Laboratory data

Si ((100) face, n-type Si; contact is Ti-W alloy, with TiW) | experimental | Schottky barrier for electrons 0.68 eV
Si ((001) face, n-type, centre of Gaussian barrier distribution, standard deviation 0.008 eV, with Au) | experimental | Schottky barrier for electrons 0.814 eV
SiC (P63mc, (0001) face, 4H, n-type, as-deposited contact, with Ti0.58W0.42) | experimental | Schottky barrier for electrons 1.23 eV
GaAs ((110) face, n-type, cleaved in situ, with Cr) | experimental | Schottky barrier for electrons 0.67 eV
Si ((111) face, ideality factor 1.20, with Au) | experimental | Schottky barrier for electrons 0.8 eV
GaAs (n-type, Ti-Pt-Au metallization, pretreated surface, with Ti) | experimental | Schottky barrier for electrons 0.85 eV
Si (n-type, with IrSi3) | experimental | Schottky barrier for electrons 0.93 eV
Si (n-type Si, with Ni2Si) | experimental | Schottky barrier for electrons 0.62 eV
SiC (4H, diode labelled 500 C, ideality factor 1.66, with Ni) | experimental | Schottky barrier for electrons 1.3 eV
Si ((100) face, n-type Si, epitaxial silicide, with NiSi2) | experimental | Schottky barrier for electrons 0.4 eV
SiC (6H, n-type, with Al, 300 K) | experimental | Schottky barrier for electrons 0.92 eV
GaAs (e-beam contact, as-deposited, heavily doped n-type, with Ta, 298 K) | experimental | Schottky barrier for electrons 1.1 eV
Ge (n-type, with Pb, 300 K) | experimental | Schottky barrier for electrons 0.38 eV
Si (with CoSi2) | experimental | Schottky barrier for electrons 0.64 eV
Si ((111) face, n-type, cleaved surface, with Ag) | experimental | Schottky barrier for electrons 0.78 eV
ZnO ((000-1) face, O-polar, ideality factor 1.03, with Au) | experimental | Schottky barrier for electrons 0.6 eV